Values from experiment

Task: give the experimental result for MgCr2O4 (298 K).
Answer: formation enthalpy -1780 kJ/mol